Measured properties

## Cr3P (I-4, D0_e)
Measured results
unit cell: a = 9.189 Å, c = 4.559 Å

## NdCr3S6 (orthorhombic)
Measured results
unit cell: a = 12.99 Å, b = 11.19 Å, c = 10.64 Å

## Sr3UFe2O9 (Fm-3m, cubic perovskite-related, slightly oxygen deficient)
Measured results
unit cell: a = 8.066 Å

## NaAlSi3O8 (low albite)
Measured results
unit cell: a = 8.139 Å, b = 12.788 Å, c = 7.16 Å

## Tl0.8LaSrCu1.2O5
Measured results
unit cell: a = 3.773 Å, c = 8.827 Å

## ThOs2 (Fd-3m, MgCu2 type)
Measured results
unit cell: a = 7.705 Å

## FeNH4HP3O10
Measured results
unit cell: a = 12.077 Å, b = 8.448 Å, c = 9.357 Å

## KCu2(H3O2)(SO4)2
Measured results
unit cell: a = 8.955 Å, b = 6.265 Å, c = 7.628 Å

## Tb (α, hcp)
Measured results
unit cell: a = 3.601 Å, c = 5.694 Å

## Ni10P3Sn (powder, T1, Ni10P3Sn type)
Measured results
unit cell: c = 9.613 Å

## KCa2AlSi7O17(OH)2(H2O)3 (hydrodelhayelite)
Measured results
unit cell: a = 6.648 Å, b = 23.846 Å, c = 7.073 Å

## KPrO2 (R-3m, α-NaFeO2 type)
Measured results
unit cell: a = 3.64 Å, c = 18.65 Å

## NiO (fcc lattice)
Measured results
unit cell: a = 4.195 Å

## CaMg(AsO4)F (tilasite)
Measured results
unit cell: a = 7.58 Å, b = 8.97 Å, c = 6.67 Å

## YbTiO3 (orthorhombic)
Measured results
unit cell: a = 5.293 Å, b = 5.633 Å, c = 7.598 Å

## CuP3Si4 (F-43m)
Measured results
unit cell: a = 5.285 Å

## Ba5(MnO4)3Cl (P63/m, apatite)
Measured results
unit cell: a = 10.469 Å, c = 7.76 Å

## Th (Fm-3m, α, fcc, 298 K)
Measured results
unit cell: a = 5.086 Å

## Mn3O4 (tetragonally distorted spinel)
Measured results
unit cell: a = 8.13 Å, c = 9.43 Å

## AgSnSe2 (cubic)
Measured results
unit cell: a = 5.677 Å

## DyFe2SiC (YNiAl2 type)
Measured results
unit cell: a = 3.712 Å, b = 10.531 Å, c = 6.863 Å

## Tb9.333(SiO4)6O2 (P63/m)
Measured results
unit cell: a = 9.401 Å, c = 6.825 Å

## CsH5(AsO4)2
Measured results
unit cell: a = 10.983 Å, b = 7.943 Å, c = 9.844 Å

## Mn19Si33 (Nowotny chimney ladder, tetragonal)
Measured results
unit cell: a = 5.52 Å

## Ca5(NH4)2(P2O7)3(H2O)6 (hexagonal)
Measured results
unit cell: a = 11.88 Å, c = 9.83 Å

## Sr2P2O7 (α)
Measured results
unit cell: a = 8.87 Å, c = 5.39 Å

## Mg2CO3(OH)2(H2O)3 (artinite)
Measured results
unit cell: a = 16.56 Å, b = 3.153 Å, c = 6.231 Å

## La5SrCu6O15
Measured results
unit cell: a = 15.37 Å, b = 15.43 Å, c = 3.86 Å

## La2O3 (hexagonal)
Measured results
unit cell: a = 3.937 Å, c = 6.13 Å

## Eu2Ca6Na2(PO4)6F2 (P63/m, apatite)
Measured results
unit cell: a = 9.374 Å, c = 6.882 Å

## NH4Br (P-4b2, γ, tetragonal, 173 K)
Measured results
unit cell: c = 4.043 Å

## Na2Ti3O7 (monoclinic)
Measured results
unit cell: a = 9.128 Å, b = 3.803 Å, c = 8.562 Å